composition & method & melting point [°C] \\
\hline
Bi2B8O15 (congruent) & experiment & 715 \\